As measured, Ca(OH)2 (P-3m1, portlandite) is found to have a density of 2.23 g/cm³.
Si (fc cubic, 293 K) was studied experimentally, and its density equals 2.33 g/cm³.
Be3Al2Si6O18 (beryl, emerald, average figure) was studied experimentally, and its density equals 2.71 g/cm³.
As measured, HoCrS3 (P21/c, monoclinic) is found to have a density of 5.72 g/cm³.
KAlSi3O8 (microcline, specific gravity, natural mineral) was studied experimentally, and its density equals 2.6 g/cm³.
Zn (polycrystal, cast, 99.993% Zn, 298 K) was studied experimentally, and its density equals 7.13 g/cm³.
As measured, Ag1.5Cu0.5Se (Fm-3m, fcc, 573 K) is found to have a density of 7.9 g/cm³.
As2O3 (Fd-3m, arsenolite, 298 K) was studied experimentally, and its density equals 3.87 g/cm³.
Ag (1000 K) was studied experimentally, and its density equals 10 g/cm³.
LiCoO2 (layered) was studied experimentally, and its density equals 5.05 g/cm³.
NaSbSe2 (Fm-3m, β, NaCl type, high-temperature modification, directly measured, not X-ray density) was studied experimentally, and its density equals 4.68 g/cm³.
As measured, HgS (cinnabar, calculated from X-ray cell) is found to have a density of 8.05 g/cm³.
As measured, Al2O3 (ceramic, sintered, typical value) is found to have a density of 3.98 g/cm³.
As measured, SnSe (theoretical (fully dense) density) is found to have a density of 6.18 g/cm³.
As measured, Gd3B3N6 (rhombohedral, X-ray density) is found to have a density of 7.06 g/cm³.
As measured, Tm (P63/mmc, hcp, calculated from cell dimensions) is found to have a density of 9.346 g/cm³.